In the laboratory, LiCl(H2O) (P42/nmc, tetragonal) shows a unit cell of a = 7.67 Å, c = 7.74 Å.